- Ce5Pb3Ag (P63/mcm, Hf5Sn3Cu type): unit cell (experimental) a = 9.643 Å, c = 6.77 Å
- Co2P2O7(H2O)2: unit cell (experimental) b = 13.997 Å, c = 6.334 Å
- U4O9 (sub-cell common with UO2, not full superstructure cell): unit cell (experimental) a = 5.43 Å
- La1.85Sr0.15CuO4 (I4/mmm, powder, tetragonal La-214): unit cell (experimental) a = 3.779 Å, c = 13.2 Å
- TiC0.22N0.48 (Fm-3m, polycrystal, NaCl type): unit cell (experimental) a = 4.249 Å
- SiO2 (silicalite-1 (MFI), monoclinic, calcined, unique axis a, alpha 90.5 deg, 293 K): unit cell (experimental) a = 20.107 Å, b = 19.879 Å, c = 13.369 Å
- W20O58 (β): unit cell (experimental) a = 12.05 Å, b = 3.767 Å, c = 23.59 Å
- YbCdIn (P63/mmc, CaIn2 type): unit cell (experimental) a = 4.948 Å, c = 7.302 Å
- Sr2Y8(SiO4)6O2 (P63/m, apatite): unit cell (experimental) a = 9.38 Å, c = 6.86 Å
- Na2CsC60 (sc, 20 K): unit cell (experimental) a = 14.046 Å
- Bi2Sr2Ca2Cu3O10 (Bi2223): unit cell (experimental) c = 37.08 Å
- MgSr (Pm-3m, B2): unit cell (experimental) a = 3.91 Å
- Fe10.8Ni (Im-3m, bcc (kamacite), natural iron meteorite matrix): unit cell (experimental) a = 2.871 Å
- FeS2 (marcasite): unit cell (experimental) b = 4.4 Å
- UGeSe (tetragonal): unit cell (experimental) a = 3.932 Å
- Nb2AlC: unit cell (experimental) a = 3.103 Å, c = 13.83 Å